As measured, LiTaO3 (constant stress (free), in the basal plane) is found to have a static permittivity of 51.
As measured, PbMg0.2167Nb0.4333Ti0.35O3 (ceramic, poled, parallel to polar axis, constant stress) is found to have a static permittivity of 3640.
As measured, La5CrTi3O15 (ceramic, at microwave frequencies) is found to have a static permittivity of 34.8.
As measured, Bi3TiNbO9 (ceramic, combustion-synthesised) is found to have a static permittivity of 70.